Experimental results

composition	refractive index (lab-measured)
H3Fe(CN)6 (middle principal value)	1.678
Gd2O3 (Ia-3, at 589 nm, C)	1.977
LiAlSi4O10 (at 589 nm, petalite, colourless gem stone, least principal value)	1.5056
PbF2 (β, high-frequency electronic limit, n infinity)	1.731
NaH2AsO4(H2O)2 (at 589 nm, greatest principal value, 298 K)	1.5265
GaAs (at 1000 nm, wavelength approximate)	3.49
CdTe (at 7000 nm)	2.683
Cs3ZrF7 (face-centered cubic, stoichiometric composition)	1.47
BaSO4 (Pnma, at 589 nm, baryte, natural, about 4% Sr and 2% Ca, greatest principal value)	1.647
HgO (at 589 nm, greatest principal value)	2.65
Si	3.455
BaB2O4 (at 404.66 nm, β, along c)	1.568
Ca2Mg5Si8O22(OH)2 (at 589 nm, tremolite, greatest principal value)	1.635
Ca4Al2O7(H2O)12 (at 589 nm, middle principal value)	1.537
TiO2 (P42/mnm, at 589 nm, rutile, mean index, pigment)	2.75
CdTe (infrared)	2.84
(Co(NH3)4(NO2)2)3Co(NO2)6 (trans isomer cation, least principal value)	1.708
RbBr (extrapolated to infinite wavelength)	1.523
BaBr2 (at 589 nm)	1.793
Hf (at 563.5 nm, in the basal plane)	3.18
Ca2SiO4 (at 589 nm, β, least principal value)	1.717
ZrO2 (at 589 nm, cubic, synthetic gem cubic zirconia)	2.18
C (amorphous, film, at 600 nm, a-C, sputtered at 10 W)	2.23
CaMg(CO3)2 (at 589 nm, dolomite, in the basal plane)	1.681